Values from experiment

ClFO2 (solid) by measurement -> melting point -115 °C
YAlO3 (orthorhombic, Nd-doped, 2e20 cm-3) by measurement -> melting point 1875 °C